Experiments find that Ca5(PO4)2SiO4 (silicocarnotite) has a density of 3.084 g/cm³.
Experiments find that MnS (given as specific gravity) has a density of 3.99 g/cm³.
Experiment gives Mn3O4 (α, hausmannite) a density of 4.84 g/cm³.
Experiment gives MgO (cubic, theoretical density) a density of 3.58 g/cm³.
Experiment gives AlPO4 (hexagonal, calculated from X-ray cell, 593 K) a density of 2.157 g/cm³.
Experiment gives CdO (Fm-3m, monteponite, calculated from X-ray cell) a density of 8.238 g/cm³.
Experiment gives Pb (fcc, 293 K) a density of 11.3 g/cm³.
Experiment gives V a density of 6.06 g/cm³.
Experiment gives Fe0.92O (Fm-3m, wustite, NaCl type) a density of 5.624 g/cm³.
Experiment gives AgGaS2 (I-42d, chalcopyrite) a density of 4.58 g/cm³.
Experiment gives Pb (compressed, 293 K) a density of 11.35 g/cm³.
Experiments find that CsGaGeSe4 (orthorhombic, calculated from X-ray cell) has a density of 4.652 g/cm³.
Experiments find that ThAl3 has a density of 6.141 g/cm³.
Experiment gives FeNb3Se10 (P21/m) a density of 6.15 g/cm³.
Experiments find that CaMgSiO4 (monticellite, printed as specific gravity) has a density of 3.15 g/cm³.
Experiments find that BiFeO3 (bulk) has a density of 8.38 g/cm³.
Experiments find that NiBr2 (first of two forms, not specified which) has a density of 5.098 g/cm³.
Experiments find that Cu12Sb4S13 (I-43m, tetrahedrite) has a density of 4.99 g/cm³.
Experiment gives Cr23C6 (Fm-3m, D8_4, calculated from X-ray cell) a density of 6.954 g/cm³.
Experiments find that Ag1.55Cu0.45S (form I (cubic, Z=4), 573 K) has a density of 6.635 g/cm³.
Experiments find that YCo5 (P6/mmm, CaCu5 type) has a density of 7.59 g/cm³.
Experiments find that Cd (solid at the melting point, 591 K) has a density of 8.366 g/cm³.
Experiments find that NH4H2AsO4 has a density of 2.31 g/cm³.
Experiments find that LiNi0.5Mn0.5O2 has a density of 4.6 g/cm³.